Experimental results

Q: What unit cell has been measured for CuMnSb (F-43m, C1_b (half-Heusler))?
A: a = 6.1 Å.

Task: give the experimental result for Ge3Bi2Te6 (trigonal).
Answer: unit cell a = 4.278 Å

Task: give the experimental result for (H3AsO4)2(H2O).
Answer: unit cell a = 7.6 Å, b = 13.29 Å, c = 8.24 Å

Task: give the experimental result for VB2 (hexagonal).
Answer: unit cell c = 3.056 Å

Task: give the experimental result for Co9S8 (cubic).
Answer: unit cell a = 9.93 Å

Task: give the experimental result for CuNH4(PO3)3.
Answer: unit cell a = 5.182 Å, b = 11.544 Å, c = 13.06 Å

Task: give the experimental result for Sb2S3 (stibnite).
Answer: unit cell a = 11.299 Å, b = 11.31 Å, c = 3.839 Å

Task: give the experimental result for Ni11As8 (maucherite).
Answer: unit cell a = 6.868 Å, c = 21.8 Å